Reported measurements

## MnGeO3 (R-3, ilmenite)
Experimental results
unit cell: a = 5.015 Å, c = 14.331 Å